As measured, CdS (P63mc, wurtzite, E1(LO) and A1(LO), bulk) is found to have a highest zone-centre phonon of 305 cm⁻¹.
HfSe3 (Ag mode, 298 K) was studied experimentally, and its highest zone-centre phonon equals 296 cm⁻¹.
As measured, ZnSiP2 (I-42d, LO, 298 K) is found to have a highest zone-centre phonon of 518 cm⁻¹.